Experimental results

[measured] CrS (four short bonds of elongated octahedron; two more at 2.88 A, for Cr-S): bond length = 2.4 Å
[measured] CaBi2O2(CO3)2 (beyerite, four equal distances, for Bi-O): bond length = 2.3 Å
[measured] VOSO4(H2O)6 (P-1, short vanadyl bond, for V-O, 120 K): bond length = 1.6 Å
[measured] Al4.5Si1.5O9.75 (Pbam, 3/2-mullite, octahedral Al1-O2, 2 bonds, average structure, for Al-O): bond length = 1.9 Å
[measured] P (black phosphorus, shorter of two bond lengths within layer, for P-P): bond length = 2.2 Å
[measured] YBa2Cu3O6.66 (Pmmm, powder, orthorhombic, Cu1-O4 bond, for Cu-O, 296 K): bond length = 1.8 Å
[measured] LaC2 (tetragonal, within C2 pair, for C-C): bond length = 1.3 Å
[measured] Sc2V3Si4 (P41212, for Si-Si): bond length = 2.4 Å
[measured] Li (Fm-3m, γ, fcc, for Li-Li): bond length = 3.1 Å
[measured] La1.85Sr0.15CuO4 (La-O(2), longer bond, for La-O): bond length = 2.7 Å
[measured] ZrBr (rhombohedral, between the two metal layers of a slab, for Zr-Zr): bond length = 3.1 Å
[measured] NaBSi3O8 (reedmergnerite, shortest cation-oxygen distance, for Na-O): bond length = 2.4 Å